Laboratory data

| compound | refractive index, experimental |
|---|---|
| Ca(OH)2 (at 589 nm, hexagonal, least principal value) | 1.5 |
| Cu20Pb21Cl42(OH)40 (I4/mmm, at 589 nm, cumengeite, along c) | 2 |
| H8V6O16 (C2/m, at 589 nm, doloresite, mean index of biaxial mineral) | 1.9 |
| BaF2 (at 1500 nm) | 1.5 |